Measured properties

Researchers measured Ir (Fm-3m, fcc) and found that its elastic constant C44 is 263 GPa.